Laboratory data

Researchers measured Pd (Fm-3m, fcc, 298 K) and found that its Young's modulus is 120 GPa.